Measured properties

## Y (along c, 293 K)
Measured results
longitudinal speed of sound: 4.14 km/s

## CaF2 (Hill average of single-crystal constants, 295.5 K)
Measured results
longitudinal speed of sound: 6.679 km/s

## Ag (bulk (plate) velocity)
Measured results
longitudinal speed of sound: 3.65 km/s

## CsCl (Pm-3m, polycrystal, CsCl structure, derived from elastic constants and density, VRH average)
Measured results
longitudinal speed of sound: 2.839 km/s

## Ne (polycrystal, solid)
Measured results
longitudinal speed of sound: 1.131 km/s

## CaMgSi2O6 (diopside, mean value for mineral)
Measured results
longitudinal speed of sound: 7.8 km/s

## FeAl2O4 (Fd-3m, spinel, Hill average from single-crystal constants, 298 K)
Measured results
longitudinal speed of sound: 8.677 km/s

## Ge (Fd-3m, diamond, along [111])
Measured results
longitudinal speed of sound: 5.54 km/s

## K0.25Rb0.75Cl (Fm-3m, rock salt, Hill average from single-crystal stiffnesses, 300 K)
Measured results
longitudinal speed of sound: 3.203 km/s

## Y3Fe5O12 (garnet, along [110], 298 K)
Measured results
longitudinal speed of sound: 7.172 km/s

## Mg2SiO4 (Pnma, olivine)
Measured results
longitudinal speed of sound: 8.593 km/s

## Al2O3 (R-3c, α-Al2O3, adiabatic, Hill average of single-crystal constants, 298 K)
Measured results
longitudinal speed of sound: 10.847 km/s

## MgO (Fm-3m, periclase)
Measured results
longitudinal speed of sound: 9.68 km/s

## C (cubic, quasi-isotropic, 298 K)
Measured results
longitudinal speed of sound: 18.108 km/s

## Al2O3 (R-3c, sapphire)
Measured results
longitudinal speed of sound: 11.1 km/s

## Al5.1Li3Cu (icosahedral quasicrystal, along twofold axis, 298 K)
Measured results
longitudinal speed of sound: 6.4 km/s